Cu3YTe3 has a forbidden gap of 0.72 eV. RhTe2 has no forbidden gap: it is a metal. Rb2Te exhibits a forbidden gap of about 3.3 eV. How wide is the forbidden gap in CsZnHoTe3? It's around 2.12 eV.